Laboratory data

CdTe (film, (100) face, average of two growth orders that differ by 0.17 eV, with ZnTe, ZnTe's edge is higher) by measurement -> size of the valence band offset 0.067 eV
GaAs (with AlAs, GaAs's edge is higher) by measurement -> size of the valence band offset 0.4 eV
(Al0.65Ga0.35)2O3 (β, ALD Al2O3, type I, with Al2O3, (Al0.65Ga0.35)2O3's edge is higher) by measurement -> size of the valence band offset 0.33 eV
La2O3 (film, with Si) by measurement -> size of the valence band offset 3 eV
MoS2 (monolayer, monolayer heterobilayer with finite twist angle, at K, with WSe2, WSe2's edge is higher) by measurement -> size of the valence band offset 0.83 eV
HfO2 (Ga2O3 is beta phase, with Ga2O3, HfO2's edge is higher) by measurement -> size of the valence band offset 0.5 eV
CdTe (with ZnTe) by measurement -> size of the valence band offset 0.1 eV
Ga2O3 (amorphous, amorphous Ga2O3, by PLD, with Si, Si's edge is higher) by measurement -> size of the valence band offset 3.5 eV
InSb (with GaSb) by measurement -> size of the valence band offset 0.1 eV
ZnSe (with Ge, Ge's edge is higher) by measurement -> size of the valence band offset 1.3 eV
InAs (film, (100) face, strained InAs pseudomorphic on GaAs substrate, type I, with GaAs, InAs's edge is higher) by measurement -> size of the valence band offset 0.53 eV
GaAs (average of experiments, uncertainty about 0.2 eV, with AlAs, GaAs's edge is higher) by measurement -> size of the valence band offset 0.45 eV
Al2O3 (film, ALD oxide, strained InGaAs on GaAs, with In0.15Ga0.85As, In0.15Ga0.85As's edge is higher) by measurement -> size of the valence band offset 3.8 eV
AlN (film, approximate, same for both growth orders, with GaN, GaN's edge is higher) by measurement -> size of the valence band offset 0.6 eV
Al2O3 (film, sputtered Al2O3, type II, with (Al0.14Ga0.86)2O3, Al2O3's edge is higher) by measurement -> size of the valence band offset 0.85 eV
Al2O3 (film, ALD Al2O3 on PLD film, type I, with (Al0.65Ga0.35)2O3, (Al0.65Ga0.35)2O3's edge is higher) by measurement -> size of the valence band offset 0.33 eV